| composition | superconducting temperature [K], lab-measured |
|---|---|
| Li2Pd3B (P4332, polycrystal, zero magnetic field) | 7.4 |
| LaBa2Cu3O7 (zero resistance; oxygen content 7-y) | 92 |
| HgBa2Ca5Cu6O15 | 107 |
| Tl2Ba2Ca2Cu3O10 (Tl-2223, nominal formula, Tl:Ba:Ca:Cu = 0.203:0.267:0.332:0.411) | 116 |
| Nb2Pt | 4.2 |
| KTl1.5C8 (stage-two) | 2.45 |
| Tc (bulk) | 7.8 |
| Ta10Mo30Cr5Re35Ru20 (tetragonal) | 4.79 |
| Ti3Pt (Pm-3n, A15, highest reported, composition may deviate from 3:1) | 0.5 |
| Eu1.88Ce0.12CuO4 (onset, approximate) | 13 |
| KFe2As2 | 3 |
| FeSe0.33Te0.67 (approximate value) | 14 |